Reported measurements

By experiment, one obtains for BaF2 (adiabatic, 300 K) an elastic constant C12 of 40 GPa. By experiment, one obtains for Ag0.9866Cd0.0134 (298 K) an elastic constant C12 of 92 GPa. Measurements on CsBr (isothermal, converted from adiabatic, 77 K) yield an elastic constant C12 of 9.8 GPa. Measurements on BaTiO3 (tetragonal, 298 K) yield an elastic constant C12 of 128 GPa.